Experimental results

Q: What transition pressure has been measured for Fe3O4 (to unspecified high-pressure phase, approximate)?
A: 20 GPa.

Task: give the experimental result for Yb (Fm-3m, cF4-Cu, to hP3-Nd type, 298 K).
Answer: transition pressure 98 GPa